Laboratory data

| composition | unit cell, measured |
|---|---|
| La0.977Mn0.977O3 (orthorhombic perovskite, Pbnm setting, 300 K) | a = 5.528 Å, b = 5.492 Å, c = 7.768 Å |
| Pb0.99Ca0.006Nb1.98Ti0.01O5.986 (ceramic, orthorhombic tungsten bronze, doped with 0.1 wt% CeO2) | a = 17.387 Å, b = 18.111 Å, c = 3.87 Å |
| TbVO3 (orthorhombic) | a = 5.325 Å, b = 5.606 Å, c = 7.614 Å |
| Ti0.255Co0.745 (cubic TiCo3) | a = 3.618 Å |
| KF (cF8) | a = 5.35 Å |
| LaTe3 (NdTe3 type) | c = 4.422 Å |
| LuBe13 | a = 10.169 Å |
| NH4Ag4I5 | a = 11.19 Å |
| Ag3AsS3 (proustite) | a = 10.816 Å, c = 8.695 Å |
| Ac2S3 (cubic, Ce2S3 type) | a = 8.97 Å |
| Er (hex) | a = 3.56 Å |
| Ge (Fd-3m, diamond cubic, high purity) | a = 5.658 Å |
| Eu2FeSbO7 (Fd-3m, pyrochlore) | a = 10.305 Å |
| Ni10P3Sn (T1, Ni10P3Sn type) | c = 9.611 Å |
| Zn2Te3O8 (zincospiroffite, natural mineral, ideal formula) | a = 12.72 Å, b = 5.15 Å, c = 11.82 Å |
| BaCo0.3Fe11.7O18.7F0.3 (P63/mmc, magnetoplumbite, along a, 298 K) | a = 5.883 Å |